Experimental results

| formula | resistivity [μΩ cm], measured |
|---|---|
| Al0.945Mg0.055 (polycrystal, 300 K) | 5.36 |
| Pd76Cu7Si17 (amorphous, film) | 62 |